Q: What optical gap has been measured for YBa2Cu3O6.1 (charge-transfer gap excitation, approximate, reflectivity spectrum, in the basal plane, 298 K)?
A: 1.7 eV.

Task: give the experimental result for P (black phosphorus, orthorhombic, direct, bulk, approximate).
Answer: optical gap 0.35 eV